{"formula": "Ta2O5 (β)", "source": "experimental", "formation enthalpy [kJ/mol]": -2045.3}
{"formula": "FeF3 (298 K)", "source": "experimental", "formation enthalpy [kJ/mol]": -1045}
{"formula": "Cs2GeCl6 (298 K)", "source": "experimental", "formation enthalpy [kJ/mol]": -1451}
{"formula": "CuBr (298 K)", "source": "experimental", "formation enthalpy [kJ/mol]": -105}
{"formula": "CrO2 (298 K)", "source": "experimental", "formation enthalpy [kJ/mol]": -588.66}
{"formula": "MgF2 (298 K)", "source": "experimental", "formation enthalpy [kJ/mol]": -1113.7}
{"formula": "CoSi2", "source": "experimental", "formation enthalpy [kJ/mol]": -102.93}
{"formula": "Co(OH)2 (298 K)", "source": "experimental", "formation enthalpy [kJ/mol]": -539.7}
{"formula": "MnCO3 (R-3c, rhodochrosite, 298.15 K)", "source": "experimental", "formation enthalpy [kJ/mol]": -888.6}
{"formula": "C (diamond, 298 K)", "source": "experimental", "formation enthalpy [kJ/mol]": 1.883}
{"formula": "MgS", "source": "experimental", "formation enthalpy [kJ/mol]": -333}
{"formula": "UO3 (δ, 298 K)", "source": "experimental", "formation enthalpy [kJ/mol]": -1214.2}
{"formula": "ZnTe (F-43m, zincblende, 298 K)", "source": "experimental", "formation enthalpy [kJ/mol]": -119.2}
{"formula": "Zr5Si3", "source": "experimental", "formation enthalpy [kJ/mol]": -613}
{"formula": "PuO2", "source": "experimental", "formation enthalpy [kJ/mol]": -1050}
{"formula": "Fe2Al5 (reaction of elemental powders, possibly incomplete, 298 K)", "source": "experimental", "formation enthalpy [kJ/mol]": -178}
{"formula": "TiC", "source": "experimental", "formation enthalpy [kJ/mol]": -184.6}
{"formula": "Fe2(SeO3)3 (298 K)", "source": "experimental", "formation enthalpy [kJ/mol]": -1706.2}
{"formula": "ZnSO4 (zinkosite, 298.15 K)", "source": "experimental", "formation enthalpy [kJ/mol]": -980.1}
{"formula": "NbC (fcc metal sublattice, 298 K)", "source": "experimental", "formation enthalpy [kJ/mol]": -140}
{"formula": "KrF2 (solid, 298 K)", "source": "experimental", "formation enthalpy [kJ/mol]": 18.8}
{"formula": "Ca2Si3O8(H2O)2.5 (298 K)", "source": "experimental", "formation enthalpy [kJ/mol]": -4920.4}
{"formula": "PdBr2 (298 K)", "source": "experimental", "formation enthalpy [kJ/mol]": -104.2}
{"formula": "In2O3 (cubic, 298.15 K)", "source": "experimental", "formation enthalpy [kJ/mol]": -925.79}
{"formula": "Al3Ni (ε, 298 K)", "source": "experimental", "formation enthalpy [kJ/mol]": -152}
{"formula": "Ca2Hg (298 K)", "source": "experimental", "formation enthalpy [kJ/mol]": -120}
{"formula": "KBF4 (orthorhombic)", "source": "experimental", "formation enthalpy [kJ/mol]": -1886}
{"formula": "CoS2 (cattierite, 298 K)", "source": "experimental", "formation enthalpy [kJ/mol]": -150.9}
{"formula": "Na2SeO4 (298.15 K)", "source": "experimental", "formation enthalpy [kJ/mol]": -1076.5}
{"formula": "YCl3 (298 K)", "source": "experimental", "formation enthalpy [kJ/mol]": -982}
{"formula": "ThTi2O6 (monoclinic (thorutite), 298 K)", "source": "experimental", "formation enthalpy [kJ/mol]": -3095}
{"formula": "LaB6 (298 K)", "source": "experimental", "formation enthalpy [kJ/mol]": -400.4}